When Cs0.9K0.1Cl (Pm-3m, CsCl type) is measured, the volume thermal expansion coefficient is 120 10⁻⁶/K.

Researchers measured LiIO3 (hexagonal) and found that its volume thermal expansion coefficient is 95 10⁻⁶/K.